CaMg(CO3)2 (R-3, at 589 nm, dolomite, least principal value) by measurement -> refractive index 1.5
KAlSi3O8 (at 589 nm, orthoclase, natural yellow crystal, least principal value) by measurement -> refractive index 1.522
KPt(NH3)Cl(NO2)2 (middle principal value) by measurement -> refractive index 1.638
AlP (at photon energy near the band gap, 300 K) by measurement -> refractive index 3
BaB2O4 (at 589.3 nm, along c) by measurement -> refractive index 1.5525
CaB3O3(OH)5(H2O)4 (P21/m, at 589 nm, inyoite, middle principal value) by measurement -> refractive index 1.506
NaAl3(PO4)2(OH)4 (brazilianite, mean over polarisations) by measurement -> refractive index 1.613
S (at 589 nm, sulfur (biaxial mineral), least principal value) by measurement -> refractive index 1.958
CaF2 (Fm-3m, at 600 nm, fluorite, read from a plotted curve) by measurement -> refractive index 1.432
Al2O3 (R-3c, at 589 nm, corundum, along c) by measurement -> refractive index 1.759
TeO2 (at 671 nm, tellurite, orthorhombic) by measurement -> refractive index 2.18
CuGaSe2 (at 1000 nm, tetragonal, along c) by measurement -> refractive index 2.8513